[measured] Sr4Pb1.5Sb5O5Se8 (monoclinic): unit cell = a = 18.84 Å, b = 4.234 Å, c = 15.336 Å
[measured] Ti0.9V0.1C0.5 (fcc): unit cell = a = 4.292 Å
[measured] PtMn (P4/mmm, L1_0, primitive tetragonal cell): unit cell = a = 2.83 Å, c = 3.665 Å
[measured] Ca5Ge2.23Si0.77O11: unit cell = a = 10.912 Å, b = 8.695 Å, c = 11 Å
[measured] AuCu (AuCu(II), orthorhombic, subcell of long-period superstructure): unit cell = a = 3.956 Å, b = 3.972 Å, c = 3.676 Å
[measured] UMo6S8 (R-3, rhombohedral, hexagonal axes): unit cell = a = 9.05 Å, c = 11.32 Å
[measured] SrLaGa3O7 (gehlenite type, tetragonal, slightly off-stoichiometric Czochralski crystal): unit cell = a = 8.06 Å, c = 5.34 Å
[measured] LiOH(H2O) (monoclinic (B36)): unit cell = a = 7.37 Å, b = 8.26 Å, c = 3.19 Å